Task: give the experimental result for Ca3Cr2(SiO4)3 (Ia-3d, garnet, given as specific gravity).
Answer: density 3.9 g/cm³

Task: give the experimental result for Cu8Bi12S22 (C2/m, hodrushite, X-ray density).
Answer: density 6.45 g/cm³

Q: What density has been measured for KI (Tl-activated)?
A: 3.13 g/cm³.

Q: What density has been measured for CaF2 (Fm-3m, fluorite, calculated from X-ray cell)?
A: 3.181 g/cm³.